Consider HgI2 (tetragonal), which has a band gap of around 2.13 eV. Another example is Hg2Cl2, with a band gap of 3.5 eV.